Measured properties

Q: What electron mobility has been measured for ZnO (film, 1.7e+18 carriers per cm³, n-type; DC-sputtered on PPC plastic, Hall)?
A: 26 cm²/(V s).

Task: give the experimental result for Ne (solid, solid, at the freezing point, 25.5 K).
Answer: electron mobility 600 cm²/(V s)

Q: What electron mobility has been measured for ZnSnO3 (film, 1e+20 carriers per cm³, approximate value, Hall)?
A: 15 cm²/(V s).

Task: give the experimental result for Al0.5Ga0.5N (film, 4.4e+18 carriers per cm³, n-type, Si-In co-doped).
Answer: electron mobility 74 cm²/(V s)

Q: What electron mobility has been measured for Hg0.675Cd0.325Te (1.1e+15 carriers per cm³, n-type, Hall, 77 K)?
A: 6900 cm²/(V s).

Q: What electron mobility has been measured for SiC (P63mc, 6H, 300 K)?
A: 375 cm²/(V s).

Q: What electron mobility has been measured for GaN (film, 1.3e+19 carriers per cm³, n-type, Si-doped epitaxial film on sapphire, Hall)?
A: 178 cm²/(V s).

Task: give the experimental result for TiO2 (I41/amd, anatase, Hall, 298 K).
Answer: electron mobility 4 cm²/(V s)

Task: give the experimental result for In2O3 (film, 9.5e+19 carriers per cm³, no dopant listed, sputtered on glass at 260 C).
Answer: electron mobility 38.5 cm²/(V s)

Q: What electron mobility has been measured for InP (film, 9e+14 carriers per cm³, n-type, MOVPE from phosphine, Hall, 77 K)?
A: 62000 cm²/(V s).

Task: give the experimental result for SiC (P63mc, 9e+19 carriers per cm³, 6H, n-type, sublimation-grown bulk).
Answer: electron mobility 14 cm²/(V s)

Task: give the experimental result for CdTe (F-43m, zincblende, 300 K).
Answer: electron mobility 900 cm²/(V s)

Q: What electron mobility has been measured for GaAs (film, 2.2e+14 carriers per cm³, n-type, Se-doped epitaxial layer, 300 K)?
A: 6560 cm²/(V s).

Task: give the experimental result for Cd2SnO4 (film, highest obtained, sputtered film, carrier density 2-3e20 cm-3, Hall).
Answer: electron mobility 65 cm²/(V s)

Q: What electron mobility has been measured for BN (F-43m, zincblende, n-type, highest achieved, donor density 6e16 cm-3)?
A: 200 cm²/(V s).

Task: give the experimental result for GaAs (impurity-free, nondegenerate, Hall, 300 K).
Answer: electron mobility 8500 cm²/(V s)

Q: What electron mobility has been measured for Si?
A: 1240 cm²/(V s).

Q: What electron mobility has been measured for V2O5 (along c, Hall, 298 K)?
A: 0.03 cm²/(V s).

Q: What electron mobility has been measured for ZnO (film, 6.4e+19 carriers per cm³, Ga-doped, N-implanted 5e15 cm-2, annealed in O2 at 550 C, Hall, 298 K)?
A: 23 cm²/(V s).

Task: give the experimental result for CdS (film, vacuum evaporated, substrate at 150 °C, Hall, 300 K).
Answer: electron mobility 34.5 cm²/(V s)

Q: What electron mobility has been measured for InN (film, 6e+20 carriers per cm³, n-type, cathodically sputtered on fused quartz)?
A: 2 cm²/(V s).

Task: give the experimental result for AlSb (near-intrinsic impurity level, 300 K).
Answer: electron mobility 200 cm²/(V s)

Task: give the experimental result for AgCl (approximate, ± 70, Hall, 89 K).
Answer: electron mobility 370 cm²/(V s)

Q: What electron mobility has been measured for CdS (film, n-type, In-doped, 0.5 mole % In in target, granular film, Hall, 298 K)?
A: 230 cm²/(V s).

Q: What electron mobility has been measured for GaSb (F-43m, zincblende, high purity, 300 K)?
A: 5000 cm²/(V s).

Task: give the experimental result for InP (3.5e+08 carriers per cm³, Fe-doped, semi-insulating, before implantation, Hall, 300 K).
Answer: electron mobility 1550 cm²/(V s)

Q: What electron mobility has been measured for GaAs (film, single-crystal RF-sputtered film on GaAs, approximate, high resistivity, 300 K)?
A: 5000 cm²/(V s).

Q: What electron mobility has been measured for SiC (4H, along c, 298 K)?
A: 1200 cm²/(V s).

Q: What electron mobility has been measured for Zn0.98Al0.02O (ceramic, 9.2e+19 carriers per cm³, wurtzite, nominal composition, c-axis textured ceramic, in the basal plane, Hall, 298 K)?
A: 88.4 cm²/(V s).

Q: What electron mobility has been measured for CdS (P63mc, wurtzite, undoped n-type, Hall, 80 K)?
A: 5000 cm²/(V s).

Task: give the experimental result for InP (film, 1.3e+15 carriers per cm³, n-type, undoped epitaxial layer, GSMBE, Hall, 77 K).
Answer: electron mobility 49080 cm²/(V s)

Q: What electron mobility has been measured for CdTe (highest reported, 300 K)?
A: 1050 cm²/(V s).